{"formula": "CaSO4(H2O)2", "source": "lab-measured", "elastic constant C15 [GPa]": -7}